Measured properties

As measured, MgO (Fm-3m, periclase, coarse crystalline, 298 K) is found to have a formation enthalpy of -601.7 kJ/mol.
As measured, HgSe (cubic, 298 K) is found to have a formation enthalpy of -43.5 kJ/mol.
AgGaTe2 was studied experimentally, and its formation enthalpy equals -140.2 kJ/mol.
As2O3 (P21/c, claudetite (monoclinic), 298 K) was studied experimentally, and its formation enthalpy equals -655.67 kJ/mol.
As measured, La2Te3 (cubic, 298 K) is found to have a formation enthalpy of -784.5 kJ/mol.
Ag2S (rhombic, 298.15 K) was studied experimentally, and its formation enthalpy equals -31.8 kJ/mol.
CaSO4 (anhydrite, 298 K) was studied experimentally, and its formation enthalpy equals -1434.1 kJ/mol.
As measured, ZnS (F-43m, zinc blende, 298 K) is found to have a formation enthalpy of -203 kJ/mol.
Mg2Sn (derived from thermodynamic data, 298 K) was studied experimentally, and its formation enthalpy equals -80.4 kJ/mol.
As measured, CoAl2O4 (298 K) is found to have a formation enthalpy of -1948.9 kJ/mol.
Fe2(SO4)3 (298.15 K) was studied experimentally, and its formation enthalpy equals -2583 kJ/mol.
Be(OH)2 (amorphous) was studied experimentally, and its formation enthalpy equals -892 kJ/mol.
Ti3O5 (298 K) was studied experimentally, and its formation enthalpy equals -2457.2 kJ/mol.
CsOH (298 K) was studied experimentally, and its formation enthalpy equals -417.73 kJ/mol.
RbBrO3 (hexagonal, 298 K) was studied experimentally, and its formation enthalpy equals -364 kJ/mol.
As measured, NaNH2 (298 K) is found to have a formation enthalpy of -123.84 kJ/mol.